Values from experiment

Researchers measured SiO2 (α quartz, 298 K) and found that its unit cell is a = 4.912 Å, c = 5.404 Å.